## Ca2FeMoO6 (monoclinic double perovskite)
Measured results
unit cell: a = 5.41 Å, b = 5.52 Å, c = 7.71 Å

## Tb3In5S12 (monoclinic, unique axis c)
Measured results
unit cell: a = 11 Å, b = 21.26 Å, c = 3.9 Å

## BaTiO3 (perovskite, cubic or pseudocubic cell)
Measured results
unit cell: a = 4 Å

## UO3 (α)
Measured results
unit cell: a = 6.84 Å, b = 43.45 Å, c = 4.16 Å

## LiCaN
Measured results
unit cell: a = 8.47 Å, b = 3.68 Å, c = 5.54 Å

## ThS1.76 (P63/m, Th7S12 type, Th-deficient Th7S12 phase, S/Th = 1.76)
Measured results
unit cell: a = 11.09 Å, c = 4.01 Å

## Mn2Mo3O8 (P63mc, Zn2Mo3O8 type, hexagonal)
Measured results
unit cell: c = 10.27 Å

## ZnO (F-43m, zincblende, 298 K)
Measured results
unit cell: a = 4.58 Å

## Ti2O3 (R-3c, corundum)
Measured results
unit cell: a = 5.14 Å, c = 13.66 Å

## In (I4/mmm, A6, face-centred tetragonal cell)
Measured results
unit cell: a = 4.58 Å, c = 4.94 Å

## Sr3ZnNb2O9 (ceramic, hexagonally ordered perovskite)
Measured results
unit cell: a = 5.66 Å, c = 6.95 Å

## CuSiO3(H2O) (R-3, dioptase)
Measured results
unit cell: a = 14.57 Å, c = 7.78 Å

## Bi3Te2S (P-3m1, sulphotsumoite)
Measured results
unit cell: a = 4.32 Å, c = 23.43 Å

## Zr2N (α, orthorhombic)
Measured results
unit cell: a = 5.63 Å, b = 5.23 Å, c = 3.25 Å

## Y2Co3Ga9
Measured results
unit cell: a = 12.72 Å, b = 7.38 Å, c = 9.43 Å

## Tl0.75Pb0.25Sr2YCu2O7
Measured results
unit cell: a = 3.83 Å, c = 12.03 Å